Measured properties

[experimental] Ir (bulk metal, for Ir-Ir): bond length = 2.714 Å
[experimental] S3N2Cl2 (P21, S2-S3 bond in ring cation, for S-S): bond length = 2.136 Å
[experimental] LiFePO4 (Pnma, olivine, to O(2) site, for Li-O): bond length = 2.087 Å
[experimental] Rh (fcc, for Rh-Rh): bond length = 2.69 Å
[experimental] InAs (P63mc, wurtzite, average over the four bonds, for In-As): bond length = 2.62 Å
[experimental] Nb (bcc, for Nb-Nb, 293 K): bond length = 2.859 Å
[experimental] Zr(IO3)4 (4 shorter of 8 bonds, for Zr-O): bond length = 2.197 Å
[experimental] LiOH (P4/nmm, tetragonal, for Li-O): bond length = 1.963 Å
[experimental] CdZn2(PO4)2 (grand mean over phosphate tetrahedra, for P-O): bond length = 1.54 Å
[experimental] MnSb (Mn-Mn spacing, equal to c/2, for Mn-Mn, along c): bond length = 2.89 Å
[experimental] Rb2CrCl4 (Mn2+-doped; shortest of three Cr-Cl distances, for Cr-Cl): bond length = 2.4 Å
[experimental] KAgCO3 (for Ag-O): bond length = 2.42 Å
[experimental] La0.7Ca0.2K0.1MnO3 (for Mn-O): bond length = 1.942 Å
[experimental] HgI2 (Cmc21, yellow, HgBr2 type, orthorhombic, for Hg-I): bond length = 2.615 Å
[experimental] Zn (shorter of two sets, 6 neighbours, for Zn-Zn): bond length = 2.66 Å
[experimental] UO3 (ReO3 type, for U-O): bond length = 2.08 Å
[experimental] CdSe (P63mc, wurtzite, for Cd-Se): bond length = 2.62 Å
[experimental] Mn3SnC (cubic, low temperature, magnetically ordered phase, for Mn-C): bond length = 1.997 Å
[experimental] La0.95Ba0.05MnO3 (Pnma, orthorhombic perovskite, Pnma, long Mn-O(II) bond of distorted octahedron, for Mn-O, 4.2 K): bond length = 2.12 Å
[experimental] Th(NO3)4(H2O)5 (water H2O(3), first H, for O-H): bond length = 0.954 Å
[experimental] Li2SO4(H2O) (mean over LiO4 tetrahedron, first Li site, for Li-O): bond length = 1.959 Å
[experimental] Yb (Fm-3m, fcc, for Yb-Yb, 298 K): bond length = 3.87 Å
[experimental] Al2ZnO4 (Fd-3m, spinel, for Al-O): bond length = 1.91 Å
[experimental] InSb (tetrahedral structure, zinc blende or wurtzite, for In-Sb): bond length = 2.805 Å
[experimental] H2O (P63/mmc, ice Ih, hydrogen-bond O...O distance, for O-O, 273.15 K): bond length = 2.765 Å
[experimental] U2Ni2InH1.9 (P4/mbm, powder, Mo2FeB2 type, shortest U-U distance, for U-U): bond length = 3.66 Å
[experimental] SrNH (rocksalt-based, for Sr-N): bond length = 2.725 Å
[experimental] BCl3 (P63/m, BCl3 type, for B-Cl): bond length = 1.76 Å
[experimental] Gd2(MoO4)3 (β, orthorhombic ferroelectric, average, approximate, for Mo-O): bond length = 1.75 Å
[experimental] Li (hexagonal, for Li-Li): bond length = 3.11 Å
[experimental] PdS2 (PdS2 type, elongated pyrites variant, within S2 group, for S-S): bond length = 2.13 Å
[experimental] Na0.25La0.75Mg0.25Ti0.75O3 (Pnma, ceramic, orthorhombic perovskite, shortest, site shared by Mg and Ti, for Ti-O): bond length = 1.949 Å